Experimental results

Measurements on Tl2Ba2Ca2Cu3O10 (2:2:2:3) yield a superconducting temperature of 125 K.
By experiment, one obtains for Sm0.95La0.05FeAsO0.85F0.15 (P4/nmm, powder, ZrCuAsSi type) a superconducting temperature of 52 K.
Measurements on Y0.7Gd0.3Ba1.9Sr0.1Cu3O6.60 (ceramic, orthorhombic, YBa2Cu3O7-δ type) yield a superconducting temperature of 81 K.
By experiment, one obtains for HoMo6S8 (upper transition; superconductivity lost again at 0.65 K) a superconducting temperature of 1.8 K.
Measurements on LuRh4B4 yield a superconducting temperature of 11.2 K.
Measurements on Zn (zero magnetic field) yield a superconducting temperature of 0.85 K.
Measurements on Al2CMo3 (A13) yield a superconducting temperature of 10 K.
Measurements on TaC yield a superconducting temperature of 9.2 K.
Measurements on Nb (low residual resistivity ratio) yield a superconducting temperature of 9.23 K.
Measurements on Ir4Sc5Si10 (Sc5Co4Si10 type) yield a superconducting temperature of 8.46 K.
Measurements on W3Os (Pm-3n, A15) yield a superconducting temperature of 11.4 K.
By experiment, one obtains for TlBa2Ca3Cu4O11 (Tl-1234) a superconducting temperature of 122 K.